Q: What unit cell has been measured for Ag2Te (γ, cubic)?
A: a = 5.29 Å.

Task: give the experimental result for TiH1.905 (δ (fcc)).
Answer: unit cell a = 4.424 Å

Task: give the experimental result for Fe2W (hP12).
Answer: unit cell a = 4.75 Å

Q: What unit cell has been measured for NaMnPO4 (powder, natrophilite)?
A: a = 10.518 Å, b = 6.314 Å, c = 4.987 Å.

Task: give the experimental result for (NH4)2Mg2(SO4)3 (P213, langbeinite).
Answer: unit cell a = 9.979 Å

Q: What unit cell has been measured for ZrN (powder, cubic)?
A: a = 4.576 Å.

Q: What unit cell has been measured for Ru2Si3 (orthorhombic, Ru2Si3 type)?
A: a = 5.53 Å, b = 11.06 Å, c = 8.952 Å.

Task: give the experimental result for Ni3Al (Pm-3m, L1_2).
Answer: unit cell a = 3.561 Å